Zn (mean over the temperature range, 293 to 373 K) was studied experimentally, and its heat capacity equals 26 J/(mol K). As measured, Mo2C (298.15 K) is found to have a heat capacity of 60 J/(mol K). P (yellow (white), 298 K) was studied experimentally, and its heat capacity equals 23 J/(mol K). As was studied experimentally, and its heat capacity equals 26 J/(mol K).